Reported measurements

Task: give the experimental result for Al2O3 (100 gm load, approximate average over grain sizes, 298 K).
Answer: Knoop hardness 26 GPa

Task: give the experimental result for NbB2 (hexagonal).
Answer: Knoop hardness 24.5 GPa

Task: give the experimental result for Cu3Au (ordered).
Answer: Knoop hardness 2 GPa

Task: give the experimental result for Si3N4 (ceramic, cutting-tool ceramic).
Answer: Knoop hardness 13 GPa

Task: give the experimental result for Al2O3 (hexagonal).
Answer: Knoop hardness 23 GPa

Q: What Knoop hardness has been measured for MnO (Fm-3m, NaCl structure, minimum over indenter orientations and crystal faces)?
A: 2.52 GPa.

Q: What Knoop hardness has been measured for V (Im-3m, bcc, minimum over indenter orientations and crystal faces)?
A: 0.79 GPa.

Q: What Knoop hardness has been measured for Si3N4 (ceramic, from polysilazane precursor, extremely dense)?
A: 17 GPa.

Task: give the experimental result for Ge.
Answer: Knoop hardness 7.8 GPa

Q: What Knoop hardness has been measured for SiC (ceramic, 2 kg load, commercial armor ceramic, density 3.10 g/cm3)?
A: 18.9 GPa.

Q: What Knoop hardness has been measured for TiC0.80 (Fm-3m, NaCl structure, minimum over indenter orientations and crystal faces)?
A: 20 GPa.

Task: give the experimental result for NaCl (Fm-3m, NaCl structure, minimum over indenter orientations and crystal faces).
Answer: Knoop hardness 0.18 GPa

Q: What Knoop hardness has been measured for Al6Si2O13 (ceramic, mullite, as received, load 5.88 N)?
A: 10.8 GPa.

Q: What Knoop hardness has been measured for C (Fd-3m, (111) face, diamond, Australian diamond, along [11-2])?
A: 99 GPa.

Q: What Knoop hardness has been measured for Zn (P63/mmc, hcp, maximum over indenter orientations and crystal faces)?
A: 0.44 GPa.

Q: What Knoop hardness has been measured for WC (hexagonal)?
A: 29 GPa.